CuAlTe2
Band gap: 2.06 eV

Al2O3 (sapphire)
Band gap: 9.0 eV